{"formula": "LiTaO3 (varies with Li/Ta ratio)", "source": "experimental", "ferroelectric Curie temperature [°C]": 595}
{"formula": "Ba0.97La0.03Ti0.975Ca0.015Mn0.01O3 (ceramic, tetragonal perovskite, broad peak, tetragonal-cubic transition)", "source": "experimental", "ferroelectric Curie temperature [°C]": 90}